What is the energy gap of Cs₂HgSn₃Se₈? It is about 1.96 eV.

Hg₂Na is a metallic conductor, and has no energy gap.